Measured properties

| formula | activation energy of diffusion [eV], measured |
|---|---|
| Co (for Co, 1043 to 1321 K) | 2.7 |
| Fe (Fm-3m, fcc, for Fe) | 2.8 |
| InSb (for S) | 1.4 |
| Si (effective diffusivity of interstitial Pt, highly dislocated crystal, for Pt, 1223 to 1473 K) | 1.8 |
| Si (positive vacancy component, for Si) | 5.1 |
| Na0.33Ca0.67Al1.67Si2.33O8 (plagioclase, diffusion normal to (001), for Sr, 1000 to 1348 K) | 2.8 |
| Cu (host contains 4 percent Al, for Al) | 1.7 |
| Co (α (fcc), for Co) | 3 |
| ZnS (P63mc, wurtzite, for Zn, 1198 to 1213 K) | 1.5 |
| CoO (self-diffusion in Co-deficient oxide at 0.2 atm O2, tracer value divided by correlation factor 0.78, for Co) | 1.6 |
| SiO2 (amorphous, water vapour as diffusant, for H2O) | 0.79 |
| Nb (low-temperature regime, tunnelling contributes, for H, 30 to 200 K) | 0.068 |
| SiC (from vapor phase, for Li) | 1.7 |
| Y (α, for N, 1508 to 1733 K) | 2.6 |
| GaAs (neutral-vacancy component, for Se) | 4.2 |
| Si (approximate, for Si) | 5 |
| SiC (from vapor phase, for Ga) | 5.5 |
| GaAs (apparent activation energy, for Se) | 4.2 |
| Au (Fm-3m, fcc, self-diffusion, for Au) | 1.8 |
| InAs (for Cd) | 2.4 |
| Cu (at 10% Sn in Cu, for Sn) | 1.7 |
| KCl (low-temperature range, for Tl, 503 to 730 K) | 0.24 |
| Nb (Im-3m, bcc, for Nb) | 4.1 |
| Fe (α, for Co) | 2.8 |